Laboratory data

Task: give the experimental result for LaFe12B6 (mean over Fe sites, for Fe, 5 K).
Answer: hyperfine field 5.4 T